Experimental results

formula, source, transition pressure [GPa]
"HfO2 (first high-pressure orthorhombic, to second high-pressure orthorhombic phase)", experimental, 15
"CuMoO4 (α, to γ-CuMoO4, 298 K)", experimental, 0.25